Researchers measured GaP (F-43m, sphalerite) and found that its density is 4.1 g/cm³.